Experiment gives Zr (Im-3m, polycrystal, β, for Mo, 1628 to 1833 K) a diffusion prefactor D0 of 1.29 cm²/s.